Values from experiment

By experiment, one obtains for Cu (811 K) a thermal conductivity of 341 W/(m K).